Reported measurements

## (NH4)2TeCl6 (3d5/2, for Te)
Measured results
core-level binding energy: 576.9 eV